Experimental results

## LaFeO3 (approximate)
Measured results
melting point: 1870 °C

## Ho2O3
Measured results
melting point: 2370 °C